Values from experiment

formula	Debye temperature (measured) [K]
V (fit where Cv is about half the Dulong-Petit value, calorimetric)	390
Pt (Fm-3m, fcc, 0 K)	234
Ir (low-temperature limit, calorimetric, 0 K)	420
CsBr (Pm-3m, CsCl type, Hill average of single-crystal constants, elastic, 286 K)	137.2
Mo (calorimetric)	423
Ru (hcp)	600
Nb0.4Mo0.6 (Im-3m, bcc, calorimetric)	429
Nb0.5Mo0.5 (Im-3m, bcc, calorimetric)	380
K (low-temperature limit, calorimetric, 0 K)	90.6
V (Im-3m, bcc, low-temperature limit, recommended from many experiments, calorimetric)	385
Np (Pnma, α, calorimetric)	240
In (tetragonal)	109
PuO2 (from Debye-Waller factor, using average atomic mass, diffraction)	415
Gd (α, elastic)	173
MgO (Fm-3m, rock salt, Hill average of single-crystal constants, elastic, 300 K)	941.4
RbBr (Fm-3m, NaCl structure, from elastic constants, elastic)	128.5